Experiments find that CsBr (at 1000 nm, 293 K) has a refractive index of 1.6779.
Experiments find that NH4H2PO4 (at 2000 nm, in air, along c) has a refractive index of 1.452.
Experiments find that LiCs(NO3)2 (at 589 nm, greatest principal value) has a refractive index of 1.692.
Experiment gives NH4H2PO4 (at 532 nm, in the basal plane) a refractive index of 1.528.
Experiments find that Na2CO3 (at 589 nm, middle principal value, 298 K) has a refractive index of 1.535.
Experiment gives InAs (300 K) a refractive index of 3.51.
Experiment gives ZnS (at 12000 nm, Cleartran grade, 298 K) a refractive index of 2.17.
Experiment gives CsI (Tl-doped, 298 K) a refractive index of 1.8.
Experiment gives SiO2 (at 300 nm, quartz, in the basal plane) a refractive index of 1.58.
Experiments find that SiO2 (amorphous, at 546.1 nm, relative to air, 293 K) has a refractive index of 1.4601.
Experiment gives KH2AsO4 (at 589.3 nm, in the basal plane) a refractive index of 1.567.
Experiments find that HfO2 (film, at 1500 nm, indicative, varies with preparation) has a refractive index of 1.971.
Experiment gives PbO (P4/nmm, at 671 nm, litharge (tetragonal, B10), in the basal plane) a refractive index of 2.665.
Experiment gives SrWO4 (I41/a, at 632.8 nm, scheelite, along c) a refractive index of 1.8807.
Experiments find that Ca2SiB5O9(OH)5 (at 589 nm, howlite, Nova Scotia specimen, middle principal value) has a refractive index of 1.598.
Experiments find that NaFe9(OH)10(PO4)6(H2O)5 (at 589 nm, middle principal value) has a refractive index of 1.8.
Experiments find that Na3PO4NaBO2(H2O)18 (at 589 nm, middle principal value) has a refractive index of 1.451.
Experiments find that BaF2(HF)4.5 (at 589 nm) has a refractive index of 1.36.
Experiments find that InAs (long-wavelength electronic limit) has a refractive index of 3.44.
Experiments find that KAlSi3O8 (at 589 nm, orthoclase, single value for birefringent crystal) has a refractive index of 1.52.
Experiment gives KAlSi3O8 (P-1, at 589 nm, low microcline, fully ordered Al-Si, approximate, greatest principal value) a refractive index of 1.525.
Experiments find that Al2O3 (at 435.8 nm, ruby, Cr-doped (ruby), along c, 295 K) has a refractive index of 1.7728.
Experiments find that BaMn2FeO(Si2O7)(OH) (at 589 nm, orthoericssonite, natural, Japan, greatest principal value) has a refractive index of 1.888.
Experiments find that CdSe (at 10000 nm, hexagonal, point group 6mm, in the basal plane) has a refractive index of 2.4294.